Reported measurements

By experiment, one obtains for CuO a unit cell of a = 4.68 Å, b = 3.42 Å, c = 5.13 Å.